Measured properties

By experiment, one obtains for Co0.5228Al0.4750 (Pm-3m, polycrystal, B2, 298 K) a Young's modulus of 302 GPa. Measurements on VC (293 K) yield a Young's modulus of 414 GPa. Measurements on Co75Si15B10 (amorphous, approximate value) yield a Young's modulus of 150 GPa. By experiment, one obtains for Ag (polycrystal, 473 K) a Young's modulus of 77 GPa. By experiment, one obtains for Al2O3 (approximate rounded value, 1773 K) a Young's modulus of 300 GPa. Measurements on UO2 (ceramic, 3-10% porosity) yield a Young's modulus of 172 GPa. By experiment, one obtains for Ti (298 K) a Young's modulus of 114.2 GPa. By experiment, one obtains for BeO (hexagonal, 293 K) a Young's modulus of 386 GPa. Measurements on Cu (Fm-3m, fcc) yield a Young's modulus of 115 GPa. By experiment, one obtains for Ba8Cu5Si41 (clathrate, 298 K) a Young's modulus of 129 GPa. By experiment, one obtains for CaP2O6 (amorphous, 293 K) a Young's modulus of 55.3 GPa. Measurements on B yield a Young's modulus of 439 GPa. Measurements on ZrO2 yield a Young's modulus of 200 GPa. By experiment, one obtains for Al2O3 (ceramic, corundum, sintered) a Young's modulus of 357.94 GPa. By experiment, one obtains for C (Fd-3m, film, diamond, nanocrystalline film, softened by grain boundaries) a Young's modulus of 752 GPa. By experiment, one obtains for Al (typical value) a Young's modulus of 69 GPa.